Reported measurements

According to lab measurements, SnO2 (film, Sb-doped, RF magnetron sputtered at 460 °C, Burstein-shifted, absorption edge plot) has an optical gap of 3.78 eV. According to lab measurements, Cu2ZnSnSe4 (Cu-poor, Cu/(Zn+Sn) 0.95, Zn/Sn 1.08; absorber in solar cell, EQE edge extrapolation) has an optical gap of 0.98 eV.